Reported measurements

According to lab measurements, Fe (sublimation enthalpy, standard state) has a cohesive energy of 416 kJ/mol.